formula	static permittivity (measured)
HfO2 (film, approximate, high-K gate dielectric)	25
BaTiO3 (low frequency, tetragonal 4mm, along c)	135